Laboratory data

composition & method & resistivity [μΩ cm] \\
\hline
Hf (α hcp) & experiment & 30 \\
NbC (cubic (A1)) & experiment & 35 \\
MoB2 (hexagonal) & experiment & 45 \\
Al0.989Mg0.011 (alloy, composition converted from wt%, 300 K) & experiment & 3.26 \\
Zn (298 K) & experiment & 5.9 \\
Al (given as conductivity) & experiment & 2.78 \\
Mo (1800 K) & experiment & 46.8 \\
V2O3 (high-temperature metallic phase, along a, 273 K) & experiment & 630 \\
Au (fcc, 273 K) & experiment & 2.06 \\
Al (bulk) & experiment & 2.4 \\
HfN (Fm-3m, NaCl type) & experiment & 15 \\
Sc (273 K) & experiment & 44 \\
Mo (film, bcc, actual value of production-line electrode film) & experiment & 11.5 \\
MgB2 (P6/mmm, approximate, 270 K) & experiment & 16 \\
Pu & experiment & 148 \\
Sn0.99943Bi0.00057 (polycrystal, 290 K) & experiment & 11.44 \\